Values from experiment

[measured] Lu2C3 (I-43d, Pu2C3 type): superconducting temperature = 15 K
[measured] YbBa2Cu3O7 (ceramic, orthorhombic YBa2Cu3O7-x type, oxygen content 7-x, x not stated; nominal composition): superconducting temperature = 87 K
[measured] Y2O2Bi (I4/mmm, polycrystal, nominal x = 1.6 sample): superconducting temperature = 2 K
[measured] Bi2Sr2CaCu2O8 (2212, approximate): superconducting temperature = 85 K
[measured] Ir3La7 (D10_2): superconducting temperature = 2.2 K
[measured] Cd (zero magnetic field, EPT-76 scale): superconducting temperature = 0.52 K
[measured] URu2Si2 (zero pressure, from pressure phase diagram): superconducting temperature = 1.2 K
[measured] TaV2 (P63/mmc, MgZn2 type, high-temperature phase, highest value reached): superconducting temperature = 10 K
[measured] BaPb0.7Bi0.3O3 (approximate maximum, x about 0.3): superconducting temperature = 12 K
[measured] Bi2Pt (Bi2Pt type, hP9): superconducting temperature = 0.16 K
[measured] Si0.24V0.753Mn0.007 (Pm-3n, A15): superconducting temperature = 16 K
[measured] Bi2Sr2Ca3Cu4O12 (2234, approximate): superconducting temperature = 90 K
[measured] Ga3Zr5: superconducting temperature = 3.9 K
[measured] Be: superconducting temperature = 0.026 K
[measured] YBa2Cu3O6.5: superconducting temperature = 54 K
[measured] SrTiO3 (1e+20 carriers per cm³, doped, approximate carrier density): superconducting temperature = 0.47 K